compound, source, isomer shift [mm/s]
"BaFe12O19 (P63/mmc, polycrystal, M-type hexaferrite (magnetoplumbite), 2b site, alpha-Fe calibration, for Fe, 298 K)", experimental, 0.27
"Fe2O3 (R-3c, hematite, relative to alpha-Fe, natural iron ore, for Fe, 80 K)", experimental, 0.49
"EuCl2 (relative to EuF3, for Eu, 300 K)", experimental, -13
"RhTe2 (against ZnTe source, for Te, 77 K)", experimental, 0
"Fe4(Fe(CN)6)3 (Turnbull's blue, high-spin Fe3+ site, relative to Fe metal, for Fe, 77 K)", experimental, 0.49
"KFe(Fe(CN)6) (soluble Prussian blue, low-spin Fe(II) site, relative to Fe metal, for Fe, 1.6 K)", experimental, 0.06
"FeSi2 (α (tetragonal), relative to α-Fe; average of fitted distribution, Fe-deficient phase, for Fe, 298 K)", experimental, 0.23
"Sn (beta, relative to BaSnO3, for Sn, 295 K)", experimental, 2.6
"CoSb2O6 (relative to BaSnO3 source, for Sb, 4.2 K)", experimental, -0.16
"AuIn2 (relative to 197Au in Pt source, for Au)", experimental, 3.5
"SnCl2 (relative to CaSnO3 at room temperature, for Sn, 77 K)", experimental, 4.2
"GdBaFe2O5.019 (powder, against alpha-Fe at 300 K; Fe2+ site, charge-ordered state, approximate, for Fe)", experimental, 1
"FeBr2(H2O)2 (relative to alpha-Fe, for Fe, 298 K)", experimental, 1.1
"SrFe12O19 (powder, hexagonal ferrite, against 57Fe in Rh; octahedral 12k site, for Fe, 298 K)", experimental, 0.22
"Fe2O3 (γ, tetrahedral site, relative to sodium nitroprusside (SNP), for Fe)", experimental, 0.54
"Fe2O3 (hematite, relative to alpha-Fe; hematite in coal coke, for Fe, 298 K)", experimental, 0.37
"Fe3O4 (magnetite, vs alpha-Fe; stoichiometric, sextet with 59.8% of area, for Fe, 298 K)", experimental, 0.72
"SnF4(ClF3)2 (relative to β-Sn, for Sn)", experimental, -3
"Fe2O3 (α (hematite), vs alpha-Fe, for Fe, 298 K)", experimental, 0.38
"Fe4(Fe(CN)6)3 (insoluble Prussian blue, high-spin Fe3+ site, against sodium nitroprusside, for Fe, 1.6 K)", experimental, 0.84
"Fe9O3(Si6O17)(OH)5 (P21/c, deerite, vs alpha-Fe; Fe3+ doublet; natural sample, minor Mg, Al, for Fe, 295 K)", experimental, 0.5
"FeSe (relative to stainless steel, second-order Doppler shift included, for Fe)", experimental, 0.56
"Ni0.97Fe0.03Te2 (P-3m1, powder, CdI2 type, vs metallic iron at room temperature, for Fe, 293 K)", experimental, 0.42
"SmFe4B4 (R1+eFe4B4 tetragonal (eta phase), relative to iron at room temperature; approximate formula, slight rare-earth excess, for Fe, 300 K)", experimental, 0.023
"Fe2Nb (P63/mmc, C14, relative to alpha-Fe, for Fe, 298 K)", experimental, -0.23
"FeZnF5(H2O)2 (relative to metallic Fe, for Fe, 293 K)", experimental, 0.46
"SbSeI (against BaSnO3 (121Sn source), for Sb, 4.2 K)", experimental, -15
"FeCl2(H2O)4 (relative to iron foil, high-spin Fe(II), for Fe)", experimental, 1.4
"Fe3O4 (against chromium source; B sites, for Fe, 300 K)", experimental, 0.87
"Cu (relative to alpha-Fe; isolated dilute Fe in quenched Cu solid solution, for Fe, 298 K)", experimental, 0.23
"SnS (relative to SnO2, for Sn)", experimental, 3.5
"Gd5Ge2Si1.54Sn0.46 (P21/c, monoclinic Gd5Si2Ge2 type, against CaSnO3; site A, 78% area, for Sn, 298 K)", experimental, 1.9